Experimental results

Experiment gives Nb (Im-3m, bcc, dilute concentration, for D) an activation energy of diffusion of 127 meV.
Experiment gives InN (P63mc, 2H wurtzite, positive muonium, long-range motion, approximate, for Mu) an activation energy of diffusion of 420 meV.
Experiments find that Mg2NiH0.3 (for H) has an activation energy of diffusion of 280 meV.
Experiments find that Ta (Im-3m, bcc, dilute H, above 270 K, for H) has an activation energy of diffusion of 140 meV.
Experiments find that Mg2NiH0.27 (α, for H, 290 to 360 K) has an activation energy of diffusion of 370 meV.
Experiment gives Ti64Co32H79.4 (Fd-3m, E93, for H, 210 to 290 K) an activation energy of diffusion of 225 meV.
Experiments find that LaNi5H6.0 (from proton NMR jump rates, T1rho above minimum, for H) has an activation energy of diffusion of 370 meV.
Experiments find that Cu (Fm-3m, fcc, for H) has an activation energy of diffusion of 403 meV.